{"formula": "(Y0.3Gd0.67Eu0.03)2O3 (ceramic, theoretical (fully dense) density)", "source": "experimental", "density [g/cm³]": 6.87}
{"formula": "Fe3Al2(SiO4)3 (Ia-3d, almandine)", "source": "experimental", "density [g/cm³]": 4.3}
{"formula": "FeAl2O4 (Fd-3m, hercynite (spinel))", "source": "experimental", "density [g/cm³]": 4.26}
{"formula": "Cu9S5 (digenite, calculated from X-ray cell)", "source": "experimental", "density [g/cm³]": 5.706}
{"formula": "UOS", "source": "experimental", "density [g/cm³]": 9.6}
{"formula": "N3S3Cl3", "source": "experimental", "density [g/cm³]": 2.09}
{"formula": "B4C (rhombohedral)", "source": "experimental", "density [g/cm³]": 2.5}
{"formula": "HgS (β, cubic)", "source": "experimental", "density [g/cm³]": 7.73}
{"formula": "Lu (P63/mmc, α, hcp, 293 K)", "source": "experimental", "density [g/cm³]": 9.846}
{"formula": "InP (F-43m, zincblende)", "source": "experimental", "density [g/cm³]": 4.783}
{"formula": "MgCr2O4 (Fd-3m, cubic spinel, specific gravity)", "source": "experimental", "density [g/cm³]": 4.415}
{"formula": "CaBr2(H2O)6 (hexagonal)", "source": "experimental", "density [g/cm³]": 2.3}
{"formula": "MnWO4 (P2/c, huebnerite (wolframite type), X-ray density, 298 K)", "source": "experimental", "density [g/cm³]": 7.228}
{"formula": "Sr3Al2N4 (orthorhombic, calculated from lattice parameters)", "source": "experimental", "density [g/cm³]": 4.38}
{"formula": "ThO2 (thorianite, cubic)", "source": "experimental", "density [g/cm³]": 10.012}
{"formula": "Sn (less dense allotrope)", "source": "experimental", "density [g/cm³]": 5.7}